When Cu (electrolytic (ETP), typical value, 298 K) is measured, the thermal conductivity is 3.9 W/(cm K).
When Ga0.35In0.65As (polycrystal, 500 K) is measured, the thermal conductivity is 0.042 W/(cm K).
When W (purity at least 99.9%, 100 K) is measured, the thermal conductivity is 2.35 W/(cm K).
When Nb (purity at least 99.9%, 80 K) is measured, the thermal conductivity is 0.58 W/(cm K).
When InP (polycrystal, n-type, n = 2e16 cm-3 at 77 K, 220 K) is measured, the thermal conductivity is 1.14 W/(cm K).
When Al (at least 99.9% pure, 6 K) is measured, the thermal conductivity is 45.1 W/(cm K).
Researchers measured Th0.736U0.264O2 (solid solution, 336.2 K) and found that its thermal conductivity is 0.0519 W/(cm K).
Researchers measured Dy (provisional value, in the basal plane, 273.2 K) and found that its thermal conductivity is 0.101 W/(cm K).
When C (Fd-3m, diamond, type IIb, unirradiated, 450 K) is measured, the thermal conductivity is 11.7 W/(cm K).
When Pt (80 K) is measured, the thermal conductivity is 0.84 W/(cm K).
Researchers measured BaF2 (Fm-3m, fluorite, 323 K) and found that its thermal conductivity is 0.11 W/(cm K).
When Na0.804WO3 (third run, along [100], 730 K) is measured, the thermal conductivity is 0.233 W/(cm K).
When TiC (298.2 K) is measured, the thermal conductivity is 0.315 W/(cm K).
Researchers measured Ti0.02Mg0.75Fe0.41Al1.85O4 (Fd-3m, spinel, 85.19 K) and found that its thermal conductivity is 0.0303 W/(cm K).
When Zn (along c, 293 K) is measured, the thermal conductivity is 1.24 W/(cm K).
When CdGeP2 (polycrystal, n-type, stoichiometric, 298.2 K) is measured, the thermal conductivity is 0.11 W/(cm K).
Researchers measured TiN (ceramic, 88% dense, nitrogen-deficient, 473.2 K) and found that its thermal conductivity is 0.249 W/(cm K).
When C (Fd-3m, diamond, synthetic type IIA, 1.0% C13, 298 K) is measured, the thermal conductivity is 22.6 W/(cm K).
Researchers measured Gd3Sc2Ga3O12 (garnet, Nd,Cr co-doped laser crystal) and found that its thermal conductivity is 0.06 W/(cm K).
Researchers measured Fe (ingot iron, typical value, 298 K) and found that its thermal conductivity is 0.7 W/(cm K).
When C (Fd-3m, diamond, type I, 150 K) is measured, the thermal conductivity is 19.5 W/(cm K).
Researchers measured Rh (fcc, 298 K) and found that its thermal conductivity is 1.52 W/(cm K).
When Al2O3 (sapphire, 300 K) is measured, the thermal conductivity is 0.4 W/(cm K).
When C (diamond) is measured, the thermal conductivity is 19.74 W/(cm K).
Researchers measured Nb (1600 K) and found that its thermal conductivity is 0.735 W/(cm K).
Researchers measured Cd (polycrystal, 373.2 K) and found that its thermal conductivity is 0.953 W/(cm K).
Researchers measured InAs (300 K) and found that its thermal conductivity is 0.26 W/(cm K).
When AgFeSe2 is measured, the thermal conductivity is 0.03 W/(cm K).
When InN is measured, the thermal conductivity is 1.2 W/(cm K).
When Te (rhombohedral, along c, 300 K) is measured, the thermal conductivity is 0.0338 W/(cm K).
Researchers measured Ni0.3Zn0.7Fe2O4 (polycrystal, large grained, density 5.1 g/cm3, 201 K) and found that its thermal conductivity is 0.036 W/(cm K).
Researchers measured Cr2O3 (solid at melting point, 2538 K) and found that its thermal conductivity is 0.04 W/(cm K).